Laboratory data

formula & method & elastic constant C13 [GPa] \\
\hline
WC & experiment & 267 \\
Al2O3 & experiment & 110.9 \\
Ag3SbS3 (pyrargyrite) & experiment & 28 \\
Cr2O3 (R-3c, 298 K) & experiment & 175 \\
Mg (hexagonal) & experiment & 20.8 \\
Se (trigonal, 298 K) & experiment & 20.2 \\
CdGeAs2 (I-42d, chalcopyrite, 290 K) & experiment & 59.7 \\
Co (hexagonal, 298 K) & experiment & 102.7 \\
Ru (hexagonal, 298 K) & experiment & 168.2 \\
NH4LiSO4 (II, 295.15 K) & experiment & 26.2 \\
NaNH4SeO4(H2O)2 (293 K) & experiment & 11.1 \\
Mg (P63/mmc, hcp, 298 K) & experiment & 20.8 \\
ZnO (P63mc, zincite, 298 K) & experiment & 104 \\
Si3N4 (β, single-crystal grains in sintered ceramic) & experiment & 120 \\
Mn2SiO4 (olivine, 298 K) & experiment & 95 \\
Al2O3 (R-3c, corundum, 1200 K) & experiment & 105.4 \\
ZnO (hexagonal, 298 K) & experiment & 104 \\
Al2O3 (R-3c, corundum, 298 K) & experiment & 116 \\
ZnO (hexagonal) & experiment & 105 \\
ZnO & experiment & 104.6 \\
CdS (P63mc, wurtzite) & experiment & 46.3 \\
Zn & experiment & 50 \\
LiGaO2 (orthorhombic) & experiment & 28 \\
Gd (P63/mmc, hcp, 298 K) & experiment & 20.7 \\